Experimental results

compound & method & Curie temperature [K] \\
\hline
MnB2 (P6/mmm, AlB2 type) & experiment & 157 \\